Measured properties

AsPd2 (P-62m, high-temperature phase, C22) was studied experimentally, and its superconducting temperature equals 1.7 K.
NaFeAs (P4/nmm, CeFeSi type) was studied experimentally, and its superconducting temperature equals 10 K.
HgBa2Ca3Cu4O10 (Hg-1234, onset) was studied experimentally, and its superconducting temperature equals 113 K.
As measured, Li2Pd3B0.98Al0.02 (P4332, polycrystal, zero magnetic field) is found to have a superconducting temperature of 7.3 K.